formula & method & pressure derivative of the bulk modulus \\
\hline
CsI & experiment & 4.5 \\
Al2O3 (polycrystal, isothermal derivative of adiabatic modulus, 298 K) & experiment & 4.41 \\